| composition | unit cell, measured |
|---|---|
| SiC (R3m, 15R) | a = 3.08 Å |
| Ca0.913AlSiO0.099N2.901 (orthorhombic) | b = 5.66 Å, c = 5 Å |